Experiments find that SnO2 (cassiterite, natural gem) has a density of 6.9 g/cm³. Experiments find that Mo3Ge (Pm-3n, cubic) has a density of 9.7 g/cm³.